## TbAl (Pbcm, for Tb)
Experimental results
effective paramagnetic moment: 10 μB

## CuCl2(H2O)2 (for Cu, along a)
Experimental results
effective paramagnetic moment: 1.9 μB

## UBe13 (Curie-Weiss fit above about 120 K, for U)
Experimental results
effective paramagnetic moment: 3.1 μB

## CoTiO3 (for Co, along c)
Experimental results
effective paramagnetic moment: 5.6 μB

## K3TiF6 (at low temperatures, for Ti)
Experimental results
effective paramagnetic moment: 1.7 μB

## KMnF4 (from Curie-Weiss law, for Mn)
Experimental results
effective paramagnetic moment: 4.9 μB

## Ce (γ, paramagnetic state, for Ce, 298 K)
Experimental results
effective paramagnetic moment: 2.5 μB

## Co0.503Zn0.497Al2O4 (Fd-3m, spinel, for Co)
Experimental results
effective paramagnetic moment: 3.8 μB

## NaVF3 (distorted perovskite, for V)
Experimental results
effective paramagnetic moment: 3.8 μB

## UPd2Al3 (Curie-Weiss fit above 500 K, for U, along [11-20])
Experimental results
effective paramagnetic moment: 3.6 μB

## (NH4)2MoCl5(H2O) (for Mo)
Experimental results
effective paramagnetic moment: 3.8 μB

## UOS (P4/nmm, for U)
Experimental results
effective paramagnetic moment: 2.6 μB

## GdCo2B2 (for Gd, along a)
Experimental results
effective paramagnetic moment: 8.1 μB

## C6Eu (stage-1 graphite intercalation compound, for Eu, in the basal plane)
Experimental results
effective paramagnetic moment: 7.6 μB

## Cs2CuCl4 (for Cu, 300 K)
Experimental results
effective paramagnetic moment: 2 μB

## FeCl3 (vacancy-ordered CdI2 type, for Fe)
Experimental results
effective paramagnetic moment: 5.7 μB

## Fe (from high-temperature Curie-Weiss susceptibility, for Fe)
Experimental results
effective paramagnetic moment: 3.1 μB

## Ho0.5Pr0.5Al2 (average over both rare-earth atoms)
Experimental results
effective paramagnetic moment: 8 μB

## Co0.03Pd0.77Si0.20 (amorphous, dilute 3d impurity, x about 0.03, for Co)
Experimental results
effective paramagnetic moment: 4.4 μB

## UBi2 (P4/nmm, for U)
Experimental results
effective paramagnetic moment: 2.9 μB

## DyAl3 (for Dy)
Experimental results
effective paramagnetic moment: 11 μB

## PrPt2 (for Pr)
Experimental results
effective paramagnetic moment: 3.4 μB

## Sm3S4 (for Sm, 298 K)
Experimental results
effective paramagnetic moment: 2.4 μB

## Dy3Ru4Al12 (P63/mmc, Gd3Ru4Al12 type, Curie-Weiss fit above 100 K, for Dy, along a)
Experimental results
effective paramagnetic moment: 10 μB